Laboratory data

Ca2MgSi2O7 (at 589 nm, akermanite, along c) by measurement -> refractive index 1.638
Na2SO3 by measurement -> refractive index 1.565
NaF (at 10300 nm, 293 K) by measurement -> refractive index 1.233
BaTiO3 (at 633 nm, tetragonal (4mm), in the basal plane) by measurement -> refractive index 2.386
CsClO4 (orthorhombic, middle principal value) by measurement -> refractive index 1.4788
NaNO3 (R-3c, at 397 nm, calcite type, along c, 290 K) by measurement -> refractive index 1.344
Al2SiO5 (at 589 nm, kyanite, natural, 0.30% Fe2O3, least principal value) by measurement -> refractive index 1.7131
ZnFe4(SO4)6(OH)2(H2O)18 (P-1, at 589 nm, zincocopiapite, greatest principal value) by measurement -> refractive index 1.586